- YCrO3 (orthorhombic): Néel temperature (measured) 142 K
- Gd3Ni7B2: Néel temperature (measured) 37 K
- VF2 (tetragonal): Néel temperature (measured) 7 K
- Sm0.5Ca0.5MnO3 (polycrystal, perovskite, approximate, from a small hump in M-T at 0.01 T; charge order sets in at 277 K): Néel temperature (measured) 230 K
- PrFeO3 (distorted perovskite): Néel temperature (measured) 707 K
- Pb3Fe2TeO9 (cubic perovskite): Néel temperature (measured) 380 K
- Cr0.991Si0.009: Néel temperature (measured) 241 K
- Eu2Pb (Pnma, PbCl2 type, upper of two susceptibility peaks, other at 32 K): Néel temperature (measured) 42 K